Tl2SnS3 possesses a forbidden gap of about 1.44 eV.

Samarium copper oxide's forbidden gap is around 1.2 eV.

For Sm4GaSbS9, $E_g$ = 2.23 eV.

For Sm2Ti2S2O5, the forbidden gap is 2.0 eV.